Experimental results

formula, source, unit cell
CdAu (364 K), measured, a = 3.332 Å
PbTiS3 (monoclinic), measured, a = 5.89 Å
"CuAl2 (I4/mcm, C16, stable form)", measured, "a = 6.05 Å, c = 4.87 Å"
"Al6CuMg4 (Im-3, T)", measured, a = 14.25 Å
"SrZn2Fe16O27 (P63/mmc, powder, W-type hexaferrite)", measured, "a = 5.906 Å, c = 32.82 Å"
"Cu3(OH)2(CO3)2 (azurite, 298 K)", measured, "a = 5.008 Å, b = 5.844 Å, c = 10.336 Å"
"Cu1.8Se (film, cubic)", measured, a = 5.739 Å
Pb5TeO8 (monoclinic), measured, "a = 7.443 Å, b = 12.011 Å, c = 10.657 Å"
(O2)Mn2F9, measured, "a = 17.552 Å, b = 8.373 Å, c = 9.101 Å"
"CsFeF3 (powder, hexagonal, 298 K)", measured, "a = 6.158 Å, c = 14.885 Å"
"HTaO3 (Im-3, powder, cubic)", measured, a = 7.62 Å
"ThS2 (powder, PbCl2 type)", measured, c = 8.617 Å
Mn2SiS4 (olivine), measured, "a = 12.65 Å, b = 7.424 Å, c = 5.928 Å"
"Sr2Fe0.9V0.1MoO6 (I4/m, powder, tetragonal double perovskite, 300 K)", measured, "a = 5.571 Å, c = 7.892 Å"
DyGa (CrB type), measured, "a = 4.307 Å, b = 10.894 Å, c = 4.059 Å"
Ba(Bi0.5Ta0.5)O3 ((NH4)3FeF6 type ordered perovskite), measured, a = 8.568 Å
Th3P4 (cubic), measured, a = 8.618 Å
Dy (293 K), measured, "a = 3.59 Å, c = 5.65 Å"
W3P (tetragonal), measured, "a = 9.89 Å, c = 4.81 Å"
"LiCoPO4 (olivine, Pmnb setting)", measured, "a = 5.92 Å, b = 10.2 Å, c = 4.7 Å"
"CaTiO3 (GdFeO3 type, Pbnm setting)", measured, "a = 5.379 Å, b = 5.436 Å, c = 7.639 Å"
"BaNH (Fm-3m, NaCl type, structure type probable)", measured, a = 5.84 Å
"Hf (hcp, 298 K)", measured, "a = 3.2 Å, c = 5.08 Å"
HoCrO3 (orthorhombic), measured, a = 5.243 Å